NaClO3 (433 K) by measurement -> linear thermal expansion coefficient 54.2 10⁻⁶/K